According to lab measurements, PbTiO3 (Pm-3m, cubic perovskite, for Pb-O, 763 K) has a bond length of 2.8 Å.

In the laboratory, TaS3 (monoclinic, intermediate of three S-S pair distances, for S-S) shows a bond length of 2.105 Å.

According to lab measurements, ThP (Fm-3m, NaCl type (B1), for Th-P) has a bond length of 2.914 Å.

According to lab measurements, CaWO4 (I41/a, scheelite, shorter of two Ca-O distances, for Ca-O) has a bond length of 2.436 Å.

According to lab measurements, Ag2F (anti-CdI2 type, for Ag-F) has a bond length of 2.451 Å.

In the laboratory, PbTiO3 (tetragonal perovskite, shortest Ti-O distance, for Ti-O) shows a bond length of 1.78 Å.

In the laboratory, CaF2 (8-coordinated, for Ca-F) shows a bond length of 2.36 Å.

According to lab measurements, Rb(HSO4)(H2SO4) (mean S-OH, protonated O, H2SO4 tetrahedra, for S-O) has a bond length of 1.533 Å.

According to lab measurements, SbBr3 (two long intramolecular bonds, for Sb-Br) has a bond length of 2.51 Å.

In the laboratory, GeO2 (quartz, tetrahedral metal coordination, for Ge-O) shows a bond length of 1.739 Å.

In the laboratory, Yb2Si2O7 (RE Di C, mean over SiO4 tetrahedron, for Si-O) shows a bond length of 1.63 Å.

In the laboratory, Ho (for Ho-Ho) shows a bond length of 3.48 Å.

According to lab measurements, NbO2 (I41/a, low-temperature tetragonal (distorted rutile), Nb(1)-O(1'), for Nb-O) has a bond length of 2.1 Å.

According to lab measurements, Nd4Os6O19 (I23, cubic, La4M6O19 type, metal-metal bond, for Os-Os) has a bond length of 2.481 Å.

In the laboratory, Cs11O3 (three-oxygen-coordinated atoms within Cs11O3 cluster, for Cs-Cs) shows a bond length of 3.71 Å.

According to lab measurements, ZnPr (Pm-3m, CsCl type, for Zn-Pr) has a bond length of 3.18 Å.